Reported measurements

CdTe (F-43m, zincblende) by measurement -> spin-orbit splitting of the valence band 0.91 eV
Ge (300 K) by measurement -> spin-orbit splitting of the valence band 0.28 eV
Ga0.3In0.7Sb (polycrystal, 300 K) by measurement -> spin-orbit splitting of the valence band 0.72 eV
CdSiAs2 (300 K) by measurement -> spin-orbit splitting of the valence band 0.3 eV
KI (77 K) by measurement -> spin-orbit splitting of the valence band 1.2 eV
CdTe (cubic) by measurement -> spin-orbit splitting of the valence band 0.91 eV
InAs (F-43m, zincblende, 295 K) by measurement -> spin-orbit splitting of the valence band 0.37 eV
HgTe (low temperature) by measurement -> spin-orbit splitting of the valence band 1.1 eV
CdGa2Se4 (90 K) by measurement -> spin-orbit splitting of the valence band 0.42 eV
Ga0.5In0.5As by measurement -> spin-orbit splitting of the valence band 0.34 eV
ZnSe by measurement -> spin-orbit splitting of the valence band 0.43 eV
CdSe (77 K) by measurement -> spin-orbit splitting of the valence band 0.42 eV
Sn (Fd-3m, α, 300 K) by measurement -> spin-orbit splitting of the valence band 0.8 eV
GaP0.47As0.53 (film, single-crystal epitaxial film, 300 K) by measurement -> spin-orbit splitting of the valence band 0.23 eV
CdS (P63mc, wurtzite, low temperature) by measurement -> spin-orbit splitting of the valence band 0.065 eV
KI by measurement -> spin-orbit splitting of the valence band 1.4 eV